Experiments find that AlBr3(H2O)6 (at 589 nm, along c) has a refractive index of 1.555.

Experiments find that Ti (at 10000 nm, 300 K) has a refractive index of 4.1.

Experiments find that ThCa2Si8O20 (at 589 nm, ekanite, along c) has a refractive index of 1.568.

Experiment gives GaAs (at 1e+06 nm, at 300 GHz, partly sample-dependent) a refractive index of 3.59.

Experiments find that KNbO3 (at 632.8 nm, along b) has a refractive index of 2.329.

Experiments find that MnO(OH) (manganite, least principal value) has a refractive index of 2.24.

Experiments find that NaF (at 186 nm) has a refractive index of 1.393.

Experiments find that RbNb(BO3)2 (at 589 nm, middle principal value) has a refractive index of 1.777.

Experiment gives BaAl2O4(H2O)2 (at 589 nm, middle principal value) a refractive index of 1.611.

Experiments find that Fe2(TeO3)3(H2O)2 (at 589 nm, emmonsite, middle principal value) has a refractive index of 2.09.

Experiments find that CaBa(CO3)2 (at 589 nm, alstonite, natural crystal, Alston, least principal value) has a refractive index of 1.526.

Experiment gives CaCO3 (powder, rounded single value) a refractive index of 1.6.

Experiment gives Nd0.5La0.5P5O14 (P21/c, approximate) a refractive index of 1.62.

Experiments find that MgCO3(H2O)3 (at 589 nm, nesquehonite) has a refractive index of 1.495.

Experiments find that SrF2 (film, at 600 nm, electron-beam evaporated) has a refractive index of 1.46.

Experiments find that Gd2GeO5 (at 589 nm, least principal value) has a refractive index of 1.92.

Experiment gives LiTaO3 (at 633 nm, trigonal (3m), along c) a refractive index of 2.18.

Experiments find that Zn(N(CN)2)2 (at 589 nm, least principal value) has a refractive index of 1.445.

Experiments find that Al2Si4O10(OH)2 (at 589 nm, pyrophyllite, single listed value for anisotropic crystal) has a refractive index of 1.59.

Experiment gives Mg3B7O13Cl (at 589 nm, boracite, single listed index) a refractive index of 1.667.

Experiments find that Ca2Cu5SbCl(OH)6(AsO4)4(H2O)6 (at 589 nm, richelsdorfite) has a refractive index of 1.765.

Experiment gives As10Ge30S60 (amorphous, film, at 632.8 nm, after halogen lamp exposure) a refractive index of 2.226.

Experiment gives Sr5(PO4)3F (at 589 nm, hexagonal, in the basal plane) a refractive index of 1.621.

Experiment gives Mg2SiO4 (at 589 nm, forsterite, natural, low-iron sample, middle principal value) a refractive index of 1.6519.

Experiment gives Si2N2O (at 589 nm, sinoite, greatest principal value) a refractive index of 1.855.

Experiments find that NaBO2 (at 589 nm, least principal value) has a refractive index of 1.461.

Experiments find that Ca2CrO4(IO3)2 (at 589 nm, dietzeite, least principal value) has a refractive index of 1.825.

Experiment gives Rh(NH3)5Cl3 (Pnma, at 589 nm, orthorhombic, least principal value) a refractive index of 1.7.

Experiment gives NaCl (Fm-3m, at 589 nm, halite, rock salt type) a refractive index of 1.5446.

Experiment gives SiO2 (at 1946 nm, quartz, in the basal plane) a refractive index of 1.5218.

Experiment gives K2FeCl5(H2O) (Pnma, at 589 nm, erythrosiderite, least principal value) a refractive index of 1.715.

Experiment gives Be3Al2Si6O18 (beryl, Cr- or Fe-doped) a refractive index of 1.58.